Laboratory data

Q: What bulk modulus has been measured for Mg2SiO4 (polycrystal, orthorhombic, polycrystal average from single-crystal data, 293 K)?
A: 128 GPa.

Task: give the experimental result for MgSiO3 (post-perovskite, zero-pressure value from equation-of-state fit to high-pressure data).
Answer: bulk modulus 248 GPa